compound & method & Poisson's ratio \\
\hline
Pt (Fm-3m) & experiment & 0.377 \\
Mo (sample density 10.09 g/cm3) & experiment & 0.302 \\
Ba8Cu5Si41 (sample density 3.83 g/cm3, 298 K) & experiment & 0.21 \\
GaP (F-43m, zincblende) & experiment & 0.307 \\
Al (fcc, tension along [100], derived from measured elastic constants, along [100], 298 K) & experiment & 0.36 \\
C (polycrystal, diamond, 298 K) & experiment & 0.07 \\
Be (P63/mmc, hcp, 298 K) & experiment & 0.03 \\
TlBr & experiment & 0.32 \\